Experimental results

As measured, Co is found to have a shear modulus of 83 GPa.
Ti (99.0% Ti) was studied experimentally, and its shear modulus equals 44.8 GPa.
KF (Fm-3m) was studied experimentally, and its shear modulus equals 16 GPa.
As measured, B4C (ceramic, average over several tests) is found to have a shear modulus of 200 GPa.
Al (polycrystal, typical value) was studied experimentally, and its shear modulus equals 25 GPa.
Cu (Fm-3m, polycrystal, fcc) was studied experimentally, and its shear modulus equals 47.7 GPa.
As measured, PbF2 (Fm-3m, β) is found to have a shear modulus of 22.7 GPa.
Fe2SiO4 (Pnma, fayalite, Hashin-Shtrikman average of single-crystal moduli, 500 K) was studied experimentally, and its shear modulus equals 48.6 GPa.
S (orthorhombic, isotropic aggregate value, 298 K) was studied experimentally, and its shear modulus equals 5.3 GPa.
As measured, Pt is found to have a shear modulus of 64.1 GPa.
As measured, SiO2 (β, 873 K) is found to have a shear modulus of 41.4 GPa.
As measured, Al (rounded representative value) is found to have a shear modulus of 25 GPa.